| formula | electron mass [m_e], experimental |
|---|---|
| CdSe | 0.112 |
| GaAs (Gamma valley (conduction band minimum)) | 0.07 |
| PbTe (Fm-3m, 2e+17 carriers per cm³, NaCl type, at Fermi level, not band edge, transverse, 4.2 K) | 0.0218 |
| AlAs (zincblende, transverse) | 0.19 |
| PbTe (conductivity (mobility) mass, derived from measured band masses) | 0.034 |
| GaP (n-type, apparent mass at 337 um wavelength, depends on photon energy, longitudinal, 80 to 100 K) | 6.9 |
| Hg0.91Mn0.09Te (3e+16 carriers per cm³, 295 K) | 0.0064 |
| Si (290 K) | 0.31 |
| TlBr (polaron mass) | 0.52 |
| GaAs (from mobility, approximate) | 0.06 |
| Si (smallest effective mass) | 0.19 |
| CdTe (polaron mass, uncorrected cyclotron mass) | 0.096 |
| PbSe (Fm-3m, NaCl type, longitudinal, 4.2 K) | 0.07 |
| GaAs | 0.0663 |
| Hg0.85Cd0.15Te (2.3e+16 carriers per cm³, at Fermi level, degenerate n-type, 77 K) | 0.01 |
| Ga0.51In0.49P (298 K) | 0.099 |
| PbS (4 K) | 0.092 |
| C (Fd-3m, diamond, conductivity) | 0.386 |
| PbTe (Fm-3m, rock-salt, longitudinal) | 0.21 |
| GaAs (F-43m, zincblende) | 0.07 |
| Mg2Si0.6Sn0.4 (polycrystal, 1.8e+20 carriers per cm³, density-of-states, n-type, Sb-doped, two conduction bands) | 1.07 |
| AlAs (F-43m, zincblende, conductivity) | 0.26 |
| Cd3As2 (2.6e+18 carriers per cm³, cyclotron mass at the Fermi surface, transverse) | 0.042 |
| Si3N4 (amorphous, film, approximate value) | 0.5 |
| Ge (cyclotron mass, heavy electron branch, along [110], 1 K) | 0.3598 |
| InN0.022As0.978 (film, 2.8e+18 carriers per cm³, 298 K) | 0.058 |
| PbSe (Fm-3m, cubic, transverse) | 0.04 |
| GaN (approximate value) | 0.25 |
| Ge (diamond, transverse) | 0.082 |
| PbTe (Fm-3m, NaCl structure, L-point valley, band-edge mass, longitudinal) | 0.21 |
| GaAs (F-43m, zincblende) | 0.0648 |
| ZnO (6.6e+17 carriers per cm³, hexagonal, along c) | 0.23 |